Reported measurements

Task: give the experimental result for FeCr2O4 (chromite).
Answer: Curie temperature 88 K

Task: give the experimental result for La0.75Ca0.08Sr0.17Mn0.95Ga0.05O3.
Answer: Curie temperature 285 K

Q: What Curie temperature has been measured for MnCo0.99Zr0.01Ge (P63/mmc, hexagonal Ni2In-type, on heating, 100 Oe)?
A: 300 K.

Q: What Curie temperature has been measured for Dy (P63/mmc, hcp)?
A: 86 K.

Task: give the experimental result for Nd0.5Pb0.5MnO3.
Answer: Curie temperature 180 K

Task: give the experimental result for RbNiF3.
Answer: Curie temperature 139 K

Q: What Curie temperature has been measured for La1.2Ca1.8Mn2O7 (I4/mmm, ceramic, Sr3Ti2O7 type, from magnetisation at 0.1 T)?
A: 260 K.

Task: give the experimental result for La0.83Sr0.13MnO2.98 (R-3c, rhombohedral perovskite).
Answer: Curie temperature 310 K